According to lab measurements, Fe (at 616 nm, 45° angle of incidence, magneto-optic measurement, 298 K) has a refractive index of 3.02.
In the laboratory, LiB3O5 (at 589 nm, greatest principal value) shows a refractive index of 1.621.
In the laboratory, BeAl2O4 (at 589 nm, chrysoberyl, greatest principal value) shows a refractive index of 1.756.
According to lab measurements, Ca3Fe2(SiO4)3 (Ia-3d, at 589 nm, andradite (demantoid), natural gem, Cr-coloured) has a refractive index of 1.89.
According to lab measurements, Si (film, at 2000 nm) has a refractive index of 3.4.
In the laboratory, SrTiO3 (perovskite) shows a refractive index of 2.409.
In the laboratory, KH2PO4 (at 400 nm, along c) shows a refractive index of 1.48.
According to lab measurements, LiClO4(H2O)3 (at 589 nm, least principal value) has a refractive index of 1.448.
According to lab measurements, BaB2O4 (at 800 nm, β) has a refractive index of 1.66.
According to lab measurements, Be3Al2Si6O18 (at 589 nm, beryl, in the basal plane) has a refractive index of 1.568.
According to lab measurements, As2S3 (amorphous) has a refractive index of 2.415.
In the laboratory, MgF2 (at 10000 nm, along c) shows a refractive index of 1.21.